Values from experiment

Measurements on MnBi (film, hexagonal, vacuum evaporated, annealed at 300 C) yield a Curie temperature of 360 °C.

Measurements on Fe0.937Si0.063 yield a Curie temperature of 738 °C.

By experiment, one obtains for NdFe9.8Si3.2 (amorphous, melt-spun, mostly amorphous) a Curie temperature of 180 °C.

Measurements on Fe2.4Ti0.6O4 (titanomagnetite, cubic) yield a Curie temperature of 150 °C.

Measurements on Fe3O4 (magnetite, approximate) yield a Curie temperature of 580 °C.

By experiment, one obtains for Ni49.2Mn29.6Ga21.3 a Curie temperature of 93 °C.

Measurements on Ni0.36Zn0.64Fe2O4 (ceramic, spinel) yield a Curie temperature of 125 °C.

Measurements on Co0.25Fe2.75O4 (spinel) yield a Curie temperature of 555 °C.

By experiment, one obtains for Fe78Si10B12 (amorphous) a Curie temperature of 447 °C.

By experiment, one obtains for Fe0.737Si0.164Al0.099 (9.5 wt% Si, 5.5 wt% Al) a Curie temperature of 500 °C.

By experiment, one obtains for FeCo (Permendur, nominal 50% Co) a Curie temperature of 980 °C.

Measurements on Ca2FeReO6 (perovskite) yield a Curie temperature of 265 °C.

Measurements on Fe81B13Si4C2 (amorphous) yield a Curie temperature of 400 °C.

By experiment, one obtains for Mg1.0667Fe1.9V0.0333O4 (Fd-3m, ceramic, spinel, slowly cooled at 10 C/h) a Curie temperature of 309 °C.

By experiment, one obtains for Fe0.8Ga0.2 (polycrystal) a Curie temperature of 680 °C.

Measurements on Na0.5La0.5Fe12O19 (P63/mmc, M-type hexagonal ferrite (magnetoplumbite)) yield a Curie temperature of 440 °C.

Measurements on Fe9S10 (hexagonal pyrrhotite, ferrimagnetic phase existing above 200 C) yield a Curie temperature of 290 °C.

Measurements on CoFe2O4 (polycrystal) yield a Curie temperature of 515 °C.

By experiment, one obtains for Ni0.975Co0.025Mn0.02Fe1.7Al0.3O4 (polycrystal) a Curie temperature of 460 °C.

Measurements on Ni0.9634Si0.0366 (solid solution) yield a Curie temperature of 234 °C.

By experiment, one obtains for Ni (annealed) a Curie temperature of 365 °C.

By experiment, one obtains for Fe4.2Co69Ta1.8B17Si8 (amorphous) a Curie temperature of 390 °C.

By experiment, one obtains for Ni a Curie temperature of 365 °C.

Measurements on PtCo yield a Curie temperature of 475 °C.